Values from experiment

SiC ((0001) face, 6H, Berkovich indenter, facets parallel to <11-20>, 295 K) | experimental | microindentation hardness 35 GPa
B4C | experimental | microindentation hardness 33 GPa
SiO2 (quartz) | experimental | microindentation hardness 11 GPa
Al39.6O59.7Cr0.7 (amorphous, film, as-deposited by electron-beam evaporation) | experimental | microindentation hardness 11 GPa
TiSi2 | experimental | microindentation hardness 7 GPa
OsSi2 (0.5 N load) | experimental | microindentation hardness 20 GPa
W (polycrystal, 96.9% dense, microwave sintered, 3.2 um grains) | experimental | microindentation hardness 5 GPa
AgInS2 (I-42d, chalcopyrite, L.T.) | experimental | microindentation hardness 2.2 GPa
W2C (β, 50 g load) | experimental | microindentation hardness 20 GPa
SiO2 | experimental | microindentation hardness 11 GPa
CaCO3 (calcite) | experimental | microindentation hardness 1.5 GPa
Ni2Si (load 0.2 N, 1273 K) | experimental | microindentation hardness 1.2 GPa
ZnO | experimental | microindentation hardness 4.8 GPa
SnO2 (P42/mnm, cassiterite, load 0.49 N) | experimental | microindentation hardness 14 GPa
ZrB2 | experimental | microindentation hardness 22 GPa
TiN (film, 2 um diffusion coating layer on WC-Co hard alloy) | experimental | microindentation hardness 27 GPa
Si3N4 | experimental | microindentation hardness 20 GPa
Mn4B (298 K) | experimental | microindentation hardness 10 GPa
Y3Al5O12 (0.9% Nd-doped) | experimental | microindentation hardness 14 GPa
TiN (cubic, 298 K) | experimental | microindentation hardness 17 GPa
B6O | experimental | microindentation hardness 38 GPa
Mo3B2 (tetragonal) | experimental | microindentation hardness 23 GPa
Al2O3 (R-3c, corundum, synthetic, indenter axis parallel to crystal main axis, load 0.98 N, along c) | experimental | microindentation hardness 19 GPa
GaN (film, hexagonal) | experimental | microindentation hardness 14 GPa
SiO2 (amorphous, silica glass) | experimental | microindentation hardness 7.8 GPa